Values from experiment

NaCl (mean over temperature range, from equation-of-state fit to compression, ultrasonic and shock data, 298 to 773 K) by measurement -> Grüneisen parameter 1.6
Ag (at normal volume (V/V0 = 1)) by measurement -> Grüneisen parameter 2.5
AlAs (high-temperature value) by measurement -> Grüneisen parameter 0.66
Ca by measurement -> Grüneisen parameter 1.3
Pu (α) by measurement -> Grüneisen parameter 2.6
NaCl (polycrystal, lattice part, low-temperature limit) by measurement -> Grüneisen parameter 0.93
Ag (from cV/beta extrapolated to 0 K) by measurement -> Grüneisen parameter 2.2
W (from measured expansion, compressibility, heat capacity, 298 K) by measurement -> Grüneisen parameter 1.6
NaAlSi2O6 (approximate composition) by measurement -> Grüneisen parameter 1.1
Au by measurement -> Grüneisen parameter 2.9
NaCl by measurement -> Grüneisen parameter 1.7
AgCl (Fm-3m, rock salt, 300 K) by measurement -> Grüneisen parameter 2.1
Ge (298 K) by measurement -> Grüneisen parameter 0.8
Fe2SiO4 (Fd-3m, spinel (γ), mean over 350-700 K, from measured thermal expansion, bulk modulus and heat capacity, 350 to 700 K) by measurement -> Grüneisen parameter 1.3